Experimental results

- InP (acceptor, for Zn): defect level above the valence band (experimental) 43 meV
- GaAs (deep level, one of two listed, for Co): defect level above the valence band (experimental) 560 meV
- ZnSe (acceptor, for Na): defect level above the valence band (experimental) 124 meV
- CdTe (hole trap depth, nearest-neighbour associate, for Cd vacancy-Cl(Te) associate): defect level above the valence band (experimental) 140 meV
- GaAs (deep level, one of three listed, for Cu): defect level above the valence band (experimental) 240 meV
- Ge (substitutional acceptor, 0/-, for In): defect level above the valence band (experimental) 12 meV
- GaN (film, acceptor, Mg on Ga site, thermal ionisation, Mg-doped about 2.3e19 cm-3 acceptors, donor compensation fixed at 3e18 cm-3, for Mg): defect level above the valence band (experimental) 170 meV
- ZnO (film, acceptor, undoped epitaxial film, for stacking fault): defect level above the valence band (experimental) 130 meV
- GaAs (acceptor, for C): defect level above the valence band (experimental) 26 meV
- GaP (acceptor on Ga site, low concentration, for Mg): defect level above the valence band (experimental) 60 meV
- Ge (double acceptor, second level, for Be): defect level above the valence band (experimental) 58 meV
- Ge (acceptor, ground state, for Ga): defect level above the valence band (experimental) 11 meV
- GaP (acceptor, P site, for Ge): defect level above the valence band (experimental) 265 meV
- GaAs (shallow acceptor, hole binding energy, for C): defect level above the valence band (experimental) 27 meV
- GaN (acceptor, approximate, for Mg): defect level above the valence band (experimental) 160 meV
- SiC (P63mc, 6H, acceptor, cubic site c1, for Al): defect level above the valence band (experimental) 249 meV